As measured, Zn4Si2O7(OH)2(H2O) (hemimorphite, near b-c plane; along = direction cosines, along [0.024,-0.259,0.966], 298 K) is found to have a longitudinal speed of sound of 5760 m/s.

As measured, Fe (298 K) is found to have a longitudinal speed of sound of 5900 m/s.

As measured, Zn4Si2O7(OH)2(H2O) (hemimorphite, near b-c plane; along = direction cosines, along [0.028,-0.967,0.252], 298 K) is found to have a longitudinal speed of sound of 6310 m/s.

As measured, Te (hexagonal, 293 K) is found to have a longitudinal speed of sound of 2610 m/s.

LiIO3 (Z-cut, thickness mode, along c) was studied experimentally, and its longitudinal speed of sound equals 4130 m/s.

As measured, Nb4AlC3 (approximate, highly textured sample) is found to have a longitudinal speed of sound of 7700 m/s.

SiO2 (quartz, X cut, piezoelectric thickness mode, along a) was studied experimentally, and its longitudinal speed of sound equals 5750 m/s.

CdS (Z cut, along c) was studied experimentally, and its longitudinal speed of sound equals 4460 m/s.

As measured, Bi2Sr2CaCu2O8 (ceramic, Bi2212, highly textured, along 45 deg to ab-plane, 290 K) is found to have a longitudinal speed of sound of 3430 m/s.

Au (along [100]) was studied experimentally, and its longitudinal speed of sound equals 3160 m/s.

Zn4Si2O7(OH)2(H2O) (hemimorphite, near a-b plane; along = direction cosines, along [-0.84,-0.541,0.036], 298 K) was studied experimentally, and its longitudinal speed of sound equals 5690 m/s.

Al was studied experimentally, and its longitudinal speed of sound equals 6170 m/s.

As measured, SiO2 (amorphous, fused silica, 293 K) is found to have a longitudinal speed of sound of 5970 m/s.

TiB2 (ceramic, about 1% porous) was studied experimentally, and its longitudinal speed of sound equals 10900 m/s.

As measured, MgAl2O4 (along [100]) is found to have a longitudinal speed of sound of 8800 m/s.

AlN (film, sputtered c-axis normal polycrystalline film, along c) was studied experimentally, and its longitudinal speed of sound equals 11600 m/s.